Measured properties

formula, source, heat capacity [J/(mol K)]
NiO (298 K), experimental, 44.34
"Nd (column labelled Cv in source, 298 K)", experimental, 27.5
BaO (298 K), experimental, 47.45
CaBr2 (298 K), experimental, 75
NaCN (298 K), experimental, 70.37
"SiO2 (quartz, 273 to 373 K)", experimental, 48
Si3N4 (300 K), experimental, 100
"NaAlSi2O6 (jadeite, from refitted Cp equation, 298 K)", experimental, 159.9
KH2PO4 (298 K), experimental, 117
"Bi2Te3 (R-3m, 298 K)", experimental, 124.5
"Gd (P63/mmc, hcp, 298 K)", experimental, 37
Yb0.25Y0.75Al3(BO3)4 (298 K), experimental, 290
Bi2S3, experimental, 129.1
Zr (293 K), experimental, 25.4
CuCN (298 K), experimental, 61
YAsO4 (298.15 K), experimental, 120.75
"Fe0.875S (pyrrhotite, 298 K)", experimental, 49.88
"Tb (P63/mmc, alpha, hcp, 298 K)", experimental, 28.91
"Mg (mean over the temperature range, 293 to 373 K)", experimental, 25.34
"Ba (Im-3m, bcc, 298 K)", experimental, 28.11
CdCl2 (298.15 K), experimental, 74.57
ZnSnAs2, experimental, 96.4
"In (body-centred tetragonal, 293 K)", experimental, 27.4
"Pd (mean over range, 273 to 373 K)", experimental, 26.3
"TiN (δ, 298.15 K)", experimental, 37.1
"Al (mean over 0-100 C, 273 to 373 K)", experimental, 24.2
Cu0.706Zn0.294 (293 K), experimental, 24.2
CaWO4 (298 K), experimental, 114.14
VF4 (298 K), experimental, 107.04
FeCl2 (298 K), experimental, 75.857
"C (P63/mmc, graphite, 300 K)", experimental, 8.58
Pb (average specific heat), experimental, 26.9